Laboratory data

In the laboratory, Ge (300 K) shows a density of 5.33 g/cm³.

In the laboratory, CrB (δ, orthorhombic) shows a density of 6.1 g/cm³.